Measured properties

| composition | bond length [Å], experimental |
|---|---|
| NaNH4SO4(H2O)2 (P212121, lecontite, phase I, Na-O(4'), for Na-O, 298 K) | 2.382 |